Reported measurements

Researchers measured HNa2PO4(H2O)8 (at 589 nm, greatest principal value) and found that its refractive index is 1.5.